{"formula": "(Pb0.855Nd0.11)(Ti0.94Mn0.02In0.04)O3 (ceramic, perovskite, poled, constant stress, perpendicular to poling axis, 298 K)", "source": "experimental", "static permittivity": 318}
{"formula": "K0.5La0.5MoO4 (ceramic, microwave frequency)", "source": "experimental", "static permittivity": 10.3}